## TaC (load 30 g)
Experimental results
microindentation hardness: 1599 kgf/mm²

## ZrN
Experimental results
microindentation hardness: 1988 kgf/mm²

## Cr2N
Experimental results
microindentation hardness: 1571 kgf/mm²

## TiB2 (50 g load)
Experimental results
microindentation hardness: 3400 kgf/mm²

## TiN (film, 293 K)
Experimental results
microindentation hardness: 1950 kgf/mm²

## CrSi2 (hexagonal)
Experimental results
microindentation hardness: 1100 kgf/mm²

## NbC (cubic)
Experimental results
microindentation hardness: 2470 kgf/mm²

## AgAlSe2 (10 and 20 g loads)
Experimental results
microindentation hardness: 160 kgf/mm²

## Cu
Experimental results
microindentation hardness: 76 kgf/mm²

## PbS (Fm-3m, (100) face, rock-salt, bulk value)
Experimental results
microindentation hardness: 78 kgf/mm²

## Cr3Si (Pm-3n, A15, 100 g load)
Experimental results
microindentation hardness: 1000 kgf/mm²

## ZrN (30 g load, 293 K)
Experimental results
microindentation hardness: 1990 kgf/mm²